Measurements on Y2Fe14B (16k2 site, for Fe, 298 K) yield a hyperfine field of 29 T.

By experiment, one obtains for Fe1.5Mn1.5Si (powder, A,C sites, approximate, for Fe, 4.2 K) a hyperfine field of 5.8 T.

Measurements on Fe0.81Ga0.19 (D0_3, mean field, D0_3 A-site (4 Fe and 4 Ga nearest neighbours), for Fe, 298 K) yield a hyperfine field of 20.7 T.

Measurements on Nd3Fe24.5Cr4.5 (average over Fe sites, for Fe, 4.2 K) yield a hyperfine field of 19.9 T.